Values from experiment

[measured] InSb (acceptor, for Ge): defect level above the valence band = 10 meV
[measured] C (Fd-3m, diamond, acceptor, for B): defect level above the valence band = 369 meV
[measured] ZnSe (acceptor, substitutional, for P): defect level above the valence band = 400 meV
[measured] SiC (6H, acceptor, Si site, for Al): defect level above the valence band = 200 meV
[measured] Ge (substitutional acceptor, 0/-, for In): defect level above the valence band = 12 meV
[measured] C (diamond, acceptor, natural semiconducting diamond, average of 5 samples, for B, 160 to 330 K): defect level above the valence band = 368.5 meV
[measured] Ge (acceptor, ground state, for Ga): defect level above the valence band = 10.8 meV
[measured] Ge (neutral acceptor, ground state, derived from excitation line positions, for Mg): defect level above the valence band = 35.83 meV
[measured] GaAs (film, acceptor, below 2 K, for Mn): defect level above the valence band = 112.7 meV
[measured] ZnTe (acceptor, for As): defect level above the valence band = 79 meV
[measured] GaAs (acceptor, substitutional on Ga site, neutral acceptor hole binding energy, for Mn): defect level above the valence band = 112.4 meV
[measured] C (Fd-3m, diamond, acceptor, for B): defect level above the valence band = 370 meV
[measured] CdTe (film, acceptor, conducting p-type film, for Sb, 1.6 K): defect level above the valence band = 65 meV
[measured] InSb (acceptor, for Zn): defect level above the valence band = 10 meV
[measured] GaN (film, acceptor, from conduction band-to-acceptor transition, strained layer, for Mg, 60 K): defect level above the valence band = 224 meV
[measured] ZnSe (acceptor activation energy, for N): defect level above the valence band = 111 meV
[measured] Si (acceptor, for Al): defect level above the valence band = 68.5 meV
[measured] C (Fd-3m, diamond, acceptor, type IIb, for B): defect level above the valence band = 368.5 meV
[measured] Ge (acceptor, ionization energy, for B): defect level above the valence band = 10.82 meV
[measured] InN (acceptor, approximate value, for Mg): defect level above the valence band = 60 meV
[measured] Ge (nonhydrogenic multiple acceptor, ionization energy, for Cu): defect level above the valence band = 43.21 meV
[measured] SiC (F-43m, 3C, shallow acceptor, Si site, for B): defect level above the valence band = 350 meV
[measured] Hg0.85Cd0.15Te (double acceptor, as-grown p-type samples, for Hg vacancy): defect level above the valence band = 20 meV
[measured] Ge (acceptor, ionisation energy, for Al): defect level above the valence band = 10.8 meV